Table 9. Forbidden gap of some solids
Material	$E_g$ (eV)
CsZnGdTe3	2.12
Cu3GdS3	1.62